Cu (for Al) | experimental | diffusion prefactor D0 0.38 cm²/s
InAs (slow diffusion component, for Cd) | experimental | diffusion prefactor D0 0.00074 cm²/s
Fe0.9236Si0.0764 (from Zener relaxation, not a diffusion profile, for Si, 773 to 873 K) | experimental | diffusion prefactor D0 625 cm²/s
Fe0.9533Mn0.0467 (polycrystal, fcc, for Ni) | experimental | diffusion prefactor D0 0.144 cm²/s